Values from experiment

| formula | static permittivity, lab-measured |
|---|---|
| Mg3B7O13Cl (boracite, tensor component 11, at 500 kHz, along a, 298 K) | 14 |
| H2 (solid, para-hydrogen, solid at melting point, 13.803 K) | 1.3 |
| Ba0.85Ca0.15Zr0.1Ti0.9O3 (film, orthorhombic + tetragonal, at 1 kHz, maximum near zero bias field, epitaxial film on SrTiO3, clamped, along [001], 298 K) | 702 |
| LiNbO3 (constant strain, along c) | 29 |